Reported measurements

BeO (P63mc, wurtzite) by measurement -> bulk modulus 220 GPa
TaC0.994 (ceramic, hot-pressed, 15% porosity, adjusted to zero porosity, 298 K) by measurement -> bulk modulus 345 GPa
SrWO4 by measurement -> bulk modulus 64 GPa
FeOOH (Pnma, goethite, fitted with K' = 4.6, 298 K) by measurement -> bulk modulus 140.3 GPa
I2 (isothermal, pressure derivative assumed 5.2) by measurement -> bulk modulus 13.6 GPa
CaFeSi2O6 (powder, hedenbergite, K' assumed 4) by measurement -> bulk modulus 119 GPa
Cu (Fm-3m, fcc, derived from single-crystal elastic constants, 298 K) by measurement -> bulk modulus 137.5 GPa
Al2SiO5 (Pnma, sillimanite) by measurement -> bulk modulus 169 GPa
UO2 (Fm-3m, fluorite, adiabatic, from elastic constants, temperature approximate, 1200 K) by measurement -> bulk modulus 186 GPa
KCl (6-coordinated) by measurement -> bulk modulus 18.2 GPa
Mg0.88Fe0.12SiO3 (powder, perovskite, K' fitted as 3.9) by measurement -> bulk modulus 266 GPa
SiO2 (P42/mnm, stishovite, linear fit to 85 kbar, 298 K) by measurement -> bulk modulus 300 GPa
H2O (ice VII/VIII, Birch-Murnaghan, extrapolated to zero pressure, 100 K) by measurement -> bulk modulus 23.6 GPa
Mo (Rydberg-Vinet fit, updated ruby pressure scale, 300 K) by measurement -> bulk modulus 269.3 GPa
CaMoO4 by measurement -> bulk modulus 80 GPa
BAs by measurement -> bulk modulus 142 GPa
(Mg4Si4O12)0.58(Mg3Al2Si3O12)0.42 (powder, garnet, isothermal, fitted with K0'=1.6, 298 K) by measurement -> bulk modulus 165 GPa
FeCO3 (isothermal, K' fixed at 4.0) by measurement -> bulk modulus 117 GPa
H2O (P63/mmc, ice Ih, adiabatic, from single-crystal elastic constants, 257 K) by measurement -> bulk modulus 8.9 GPa
Fe3Al2Si3O12 (Ia-3d, garnet, adiabatic, 298 K) by measurement -> bulk modulus 176 GPa
Th (from single-crystal elastic constants, 200 K) by measurement -> bulk modulus 57.8 GPa
MgAl2O4 (Fd-3m, spinel, natural ordered spinel, isothermal, from adiabatic modulus, 298 K) by measurement -> bulk modulus 208.1 GPa
Bi2Sr2CaCu2O8 by measurement -> bulk modulus 63 GPa
GaSb (4-coordinated) by measurement -> bulk modulus 56.1 GPa
CaCO3 (calcite, isotropic polycrystal average) by measurement -> bulk modulus 74.8 GPa
Se (amorphous, 293 K) by measurement -> bulk modulus 9.6 GPa
FeSi2 (α) by measurement -> bulk modulus 182 GPa
Mg2SiO4 (Pnma, α (olivine, forsterite)) by measurement -> bulk modulus 136 GPa
Au (isothermal) by measurement -> bulk modulus 171 GPa
O2 (solid, 7 K) by measurement -> bulk modulus 3.6 GPa
TlBr (Pm-3m, CsCl structure, isothermal, corrected from adiabatic value, 300 K) by measurement -> bulk modulus 21.3 GPa
Pb0.884Cd0.116Te (Fm-3m, NaCl-type, isothermal, K' fixed at 4, 296 K) by measurement -> bulk modulus 33.5 GPa